According to lab measurements, Cs2ReF6 (moment at 300 K, for Re, 300 K) has an effective paramagnetic moment of 3.3 μB.
According to lab measurements, PuPt2 (Fd-3m, MgCu2 type, for Pu) has an effective paramagnetic moment of 0.89 μB.